Reported measurements

FeVO4 (extrapolated to 0 K, for Fe, 0 K) | lab-measured | hyperfine field 470 kOe
Fe1.5Mn1.5Si (A,C site, for Fe, 77 K) | lab-measured | hyperfine field 25 kOe
Rh2CoSn (Sn site, for Sn, 77 K) | lab-measured | hyperfine field 52 kOe
Fe3O4 (B sites, for Fe, 300 K) | lab-measured | hyperfine field 470 kOe
Co2ZrAl (Co site, low temperature, for Co) | lab-measured | hyperfine field 31.8 kOe
Fe2O3 (R-3c, powder, hematite, near-surface layers, for Fe, 298 K) | lab-measured | hyperfine field 516 kOe
(Pd0.5Ag0.5)0.99Fe0.01 (average of fitted field distribution, for Fe, 1.6 K) | lab-measured | hyperfine field 270 kOe
RbFeF4 (for Fe, 80 K) | lab-measured | hyperfine field 457 kOe
La0.8Sr0.2FeO3 (powder, Fe5+ sextet, 8% abundance, for Fe, 150 K) | lab-measured | hyperfine field 261 kOe
Fe3O4 (powder, magnetite, B site, for Fe, 150 K) | lab-measured | hyperfine field 476 kOe
Fe (dilute implanted impurity, substitutional site (131I source), for Xe) | lab-measured | hyperfine field 1540 kOe
Fe2O3 (hematite, natural hematite in thermally altered shale, for Fe, 298 K) | lab-measured | hyperfine field 516 kOe
FeBr2 (P-3m1, CdI2 type, for Fe, 4.2 K) | lab-measured | hyperfine field 28 kOe
MnFe2O4 (higher-frequency line, for Fe, 296 K) | lab-measured | hyperfine field 429 kOe
FeOOH (akaganeite (β), first of three subspectra, for Fe, 4 K) | lab-measured | hyperfine field 489 kOe
MnTiO3 (R-3, ilmenite, Fe2+ dopant in host, for Fe, 4.2 K) | lab-measured | hyperfine field 33 kOe
FeOOH (powder, goethite, minor phase in hematite ore, for Fe, 298 K) | lab-measured | hyperfine field 378 kOe
Fe (α, particles of 35 nm or larger in reduced clay catalyst, for Fe, 298 K) | lab-measured | hyperfine field 330 kOe
Fe2O3 (maghemite (γ, spinel), octahedral (B) site, for Fe) | lab-measured | hyperfine field 499 kOe
Fe2F5(H2O)7 (Fe3+ second of two fitted sites, for Fe, 1.3 K) | lab-measured | hyperfine field 573 kOe
CuFe2S3 (cubanite, for Fe, 300 K) | lab-measured | hyperfine field 320 kOe
LaFeO3 (perovskite, high-spin Fe3+, for Fe, 4.2 K) | lab-measured | hyperfine field 564 kOe
Fe4N (γ', one of three Fe subspectra, for Fe) | lab-measured | hyperfine field 341 kOe
Ni2MnSb (average field at the Z site, for Sb, 100 K) | lab-measured | hyperfine field 291 kOe
Li0.5Fe2.5O4 (octahedral site, for Fe, 298 K) | lab-measured | hyperfine field 514 kOe
LaFeO3 (perovskite, high-spin Fe3+, for Fe, 300 K) | lab-measured | hyperfine field 521 kOe
MnP (higher-frequency line of two, for Mn, 82 K) | lab-measured | hyperfine field 136 kOe